| Compound | Band gap (eV) |
|---|---|
| Ce3Sn | 0 |
| CeInPt4 | 0 |